Laboratory data

As measured, Mg0.8Fe0.2SiO3 (orthorhombic (bronzite)) is found to have an elastic constant C66 of 77.6 GPa.

Lu (P63/mmc, hcp, 300.1 K) was studied experimentally, and its elastic constant C66 equals 27.1 GPa.

Ti (hexagonal) was studied experimentally, and its elastic constant C66 equals 35 GPa.

Zn was studied experimentally, and its elastic constant C66 equals 70.8 GPa.

As measured, NH4H2PO4 (293 K) is found to have an elastic constant C66 of 5.95 GPa.

SiO2 (α-quartz, 298 K) was studied experimentally, and its elastic constant C66 equals 39.88 GPa.

As measured, Re (hexagonal, 298 K) is found to have an elastic constant C66 of 171.4 GPa.

Mg2SiO4 (forsterite, 300 K) was studied experimentally, and its elastic constant C66 equals 81.2 GPa.